[lab-measured] Nb (enthalpy of atomisation at 298 K, not 0 K, 298 K): cohesive energy = 733 kJ/mol
[lab-measured] As (enthalpy of atomization from standard state, 298 K): cohesive energy = 303 kJ/mol
[lab-measured] La (standard enthalpy of atomisation at 298 K, 298 K): cohesive energy = 423 kJ/mol
[lab-measured] Ag (sublimation energy at 25 C, 298 K): cohesive energy = 299.2 kJ/mol
[lab-measured] ZnO (atomisation enthalpy at 298 K, 298 K): cohesive energy = 728.18 kJ/mol
[lab-measured] Pb (enthalpy of atomisation at 298 K, from standard state, 298 K): cohesive energy = 195.06 kJ/mol
[lab-measured] Bi2S3 (enthalpy of atomisation at 298.15 K, 298 K): cohesive energy = 1393.7 kJ/mol
[lab-measured] Rb (standard enthalpy of atomization at 298 K, 298 K): cohesive energy = 85.8 kJ/mol
[lab-measured] Ba (enthalpy of atomization to monatomic gas at 298 K, 298 K): cohesive energy = 179.1 kJ/mol
[lab-measured] Po (atomisation enthalpy): cohesive energy = 144 kJ/mol
[lab-measured] Rn (0 K): cohesive energy = 19.5 kJ/mol
[lab-measured] Ba (sublimation enthalpy to monatomic gas at 298 K, 298 K): cohesive energy = 179.1 kJ/mol
[lab-measured] Ga (enthalpy of atomisation): cohesive energy = 272 kJ/mol
[lab-measured] Mg (P63/mmc, hcp, heat of sublimation): cohesive energy = 142.1 kJ/mol
[lab-measured] Ti (sublimation energy at 298 K, 298 K): cohesive energy = 473 kJ/mol
[lab-measured] Ta (standard enthalpy of atomisation, 298 K): cohesive energy = 782 kJ/mol
[lab-measured] Ba (standard enthalpy of atomisation, 298 K): cohesive energy = 180 kJ/mol
[lab-measured] Zr (enthalpy of atomization): cohesive energy = 611 kJ/mol
[lab-measured] Be (standard enthalpy of atomization, not 0 K, 298 K): cohesive energy = 324.3 kJ/mol
[lab-measured] Ba (standard atomization enthalpy): cohesive energy = 176 kJ/mol
[lab-measured] Al2O3 (atomisation enthalpy at 25 C, from thermochemical cycle, 298 K): cohesive energy = 3077 kJ/mol
[lab-measured] Mn (enthalpy of atomisation at 298 K, 298 K): cohesive energy = 283.3 kJ/mol
[lab-measured] Re (hcp, standard enthalpy of atomisation, 298 K): cohesive energy = 774 kJ/mol
[lab-measured] Hf (enthalpy of atomization at 25 C, 298 K): cohesive energy = 619 kJ/mol
[lab-measured] Fe2O3 (atomization enthalpy from thermochemical formation enthalpies): cohesive energy = 2403.8 kJ/mol
[lab-measured] Rb (standard enthalpy of atomisation (sublimation), not 0 K): cohesive energy = 81 kJ/mol
[lab-measured] LiCl (standard enthalpy of atomisation at 298 K, 298 K): cohesive energy = 689.66 kJ/mol
[lab-measured] Cd (standard enthalpy of atomisation at 298 K, 298 K): cohesive energy = 112 kJ/mol
[lab-measured] Ga (heat of sublimation): cohesive energy = 273.2 kJ/mol
[lab-measured] Pb (atomization enthalpy at 298 K, 298 K): cohesive energy = 195.1 kJ/mol
[lab-measured] Hf (atomization enthalpy at 298 K, not 0 K, 298 K): cohesive energy = 618.4 kJ/mol
[lab-measured] W (enthalpy of atomisation at 298 K, 298 K): cohesive energy = 859.9 kJ/mol